- CaLi0.5Os0.5O3 (perovskite, pseudocubic subcell, cube root of volume per formula unit): unit cell (experimental) a = 3.92 Å
- In(BP2O8)(H2O)0.8 (hexagonal): unit cell (experimental) a = 9.58 Å, c = 15.9 Å
- CoSe (NiAs type): unit cell (experimental) a = 3.62 Å
- LiThF5 (I41/a, tetragonal): unit cell (experimental) a = 15.2 Å, c = 6.6 Å
- Nd2NiO4 (distorted K2NiF4 type, tetragonal cell, monoclinic distortion neglected): unit cell (experimental) a = 3.81 Å, c = 12.31 Å
- YbS (Fm-3m): unit cell (experimental) a = 5.69 Å
- LaNi3In6 (LaNi3In6 type): unit cell (experimental) a = 4.39 Å, b = 7.57 Å, c = 12.11 Å
- Cs2Sn4S9 (orthorhombic): unit cell (experimental) a = 13.4 Å, b = 11.97 Å, c = 12.03 Å